Q: What superconducting temperature has been measured for Tl (metallic Tl segregated in Rb-Tl doped C60 powder)?
A: 2.4 K.

Task: give the experimental result for FeSe (monolayer, single layer on SrTiO3 substrate, from superconducting gap).
Answer: superconducting temperature 60 K